Measured properties

Ni (at dilute implanted Er impurity, non-substitutional site, extrapolated to 0 K, for Er) was studied experimentally, and its hyperfine field equals 701 T. As measured, Fe3Si (Fm-3m, film, D03, 8c-type site with 4 Fe nearest neighbours, 25 nm epitaxial (111) film on Ge, partly disordered, for Fe) is found to have a hyperfine field of 20 T. Ce3Fe25Cr4 (Fe site type 4, for Fe, 4.2 K) was studied experimentally, and its hyperfine field equals 16.8 T. Gd2Fe14B (4e site, for Fe, 298 K) was studied experimentally, and its hyperfine field equals 26.2 T. As measured, CuFeS2 (chalcopyrite, second of two fitted Fe sites, natural sample, for Fe, 298 K) is found to have a hyperfine field of 36.9 T. As measured, Fe2O3 (R-3c, powder, α, hematite, for Fe, 298 K) is found to have a hyperfine field of 50.8 T. As measured, Dy3Fe27.4Cr1.6 (Fe site type 2, for Fe, 4.2 K) is found to have a hyperfine field of 31.1 T. Fe2TiO4 (B site, for Fe, 16 K) was studied experimentally, and its hyperfine field equals 22 T. GdCo12B6 (18h site, for Co, 4.2 K) was studied experimentally, and its hyperfine field equals 7.97 T. As measured, Fe2(PO4)O (Pnma, α, Fe(II) site, for Fe, 30 K) is found to have a hyperfine field of 24.1 T. BaFeO3 (Pm-3m, cubic perovskite, for Fe, 77 K) was studied experimentally, and its hyperfine field equals 22.1 T. As measured, Fe3O4 (Fd-3m, magnetite, octahedral site, mixed Fe(II)/Fe(III), for Fe, 298 K) is found to have a hyperfine field of 46 T.